Reported measurements

ZnTe (eps11, clamped and unclamped equal, 298 K) was studied experimentally, and its static permittivity equals 10.1.
As measured, Ba4.5Nd8.5Bi0.5Ti18O54 (ceramic, at 1 MHz, randomly oriented grains) is found to have a static permittivity of 93.
As measured, ZrO2 (film, 25 nm thick film, 298 K) is found to have a static permittivity of 20.
BeO (ceramic, 99% beryllia, at 1 MHz, 298 K) was studied experimentally, and its static permittivity equals 6.4.
Co4Nb2O9 (ceramic, at microwave frequency) was studied experimentally, and its static permittivity equals 11.
As measured, Al2O3 (ceramic, at 1 MHz, 99.9% pure, 298 K) is found to have a static permittivity of 9.8.
Ta2O5 (film, anodic oxide on vapor-deposited Ta) was studied experimentally, and its static permittivity equals 21.2.
As measured, Sr2TiMnO6 (I4/m, ceramic, double perovskite, intrinsic, approximate, grain boundary and electrode contributions excluded) is found to have a static permittivity of 98.
Al2O3 (ceramic, 99.5% Al2O3, at MHz frequency) was studied experimentally, and its static permittivity equals 9.8.
As measured, Pb(NbO3)2 (ceramic, orthorhombic, small-signal, approximate, 298 K) is found to have a static permittivity of 280.
As measured, La0.65Ta0.35O1.85 (amorphous, film, approximate value, oxygen content from cation valences) is found to have a static permittivity of 30.
TiO2 (film, at 1 kHz, anodized) was studied experimentally, and its static permittivity equals 50.
As measured, Na2Mo2O7 (ceramic, microwave, 8.415 GHz) is found to have a static permittivity of 12.9.
As measured, Na0.5K0.5NbO3 (film, perovskite, at 1 MHz, 1.3 um film on SiO2/Si(001)) is found to have a static permittivity of 107.2.
KTaO3 (Pm-3m, ceramic, cubic perovskite, low-temperature maximum, initial K/Ta = 1.05, about 88% dense) was studied experimentally, and its static permittivity equals 4000.
As measured, Ge (77 K) is found to have a static permittivity of 15.
As measured, S (eps33, at 0.1-1 kHz, along c, 298 K) is found to have a static permittivity of 4.44.
As measured, SrTiO3 (perovskite, 298 K) is found to have a static permittivity of 330.
ZnSe (F-43m, zincblende) was studied experimentally, and its static permittivity equals 8.33.
As measured, K0.5Na0.5NbO3 (ceramic, hot pressed, 99.33% dense) is found to have a static permittivity of 700.
NaF (Fm-3m, NaCl type) was studied experimentally, and its static permittivity equals 5.05.
As measured, Sr0.2Ca0.488Nd0.208TiO3 (ceramic, perovskite, at microwave frequency) is found to have a static permittivity of 130.4.
Pb0.90Sr0.10Zr0.53Ti0.47O3 (ceramic, poled, constant stress (eps33T), along poling axis) was studied experimentally, and its static permittivity equals 1129.
As measured, Sm2SrZnO5 (ceramic, at 8.1 GHz) is found to have a static permittivity of 24.1.